formula, source, unit cell
"Cd (film, hexagonal, 1936 data, probably old angstrom (kX) scale, 322 K)", measured, c = 5.615 Å
MnUF6(H2O)3 (monoclinic), measured, "a = 12.37 Å, b = 6.98 Å, c = 8.06 Å"
TlBa2Ca2Cu3O9 (Tl-1223), measured, c = 15.93 Å
"LiCuFeF6 (P42/mnm, rutile)", measured, "a = 4.651 Å, c = 3.082 Å"
"Ca (bcc, high-temperature form, stable above 428 C)", measured, a = 4.477 Å
"Ba3Ti2MnO9 (P63mc, 6H perovskite)", measured, a = 5.688 Å
Mo2N (fcc), measured, a = 4.165 Å
"NiTi (Pm-3m, CsCl type)", measured, a = 3.01 Å